Band gap
- Y₄GaSbS₉: 2.06 eV
- antimony selenide (Sb₂Se₃): 1.2 eV
- Ba₂InSbSe₅: 1.92 eV
- LaPd₂Sb₂: 0 eV